Experimental results

AlN (film, wurtzite, acceptor, approximate, for Mg) was studied experimentally, and its defect level above the valence band equals 510 meV.
As measured, ZnO (film, acceptor, P on O site, from spectral peak position, for P) is found to have a defect level above the valence band of 120 meV.
GaAs (acceptor, for Cu) was studied experimentally, and its defect level above the valence band equals 150 meV.
As measured, Ge (acceptor, for Al) is found to have a defect level above the valence band of 11.14 meV.
InP (acceptor, for Mn, 6 K) was studied experimentally, and its defect level above the valence band equals 270 meV.
As measured, Si (neutral acceptor, ionization energy, for In) is found to have a defect level above the valence band of 160 meV.
GaAs (acceptor, for Cd, 5 K) was studied experimentally, and its defect level above the valence band equals 34.7 meV.
As measured, Si (acceptor, for In) is found to have a defect level above the valence band of 156.2 meV.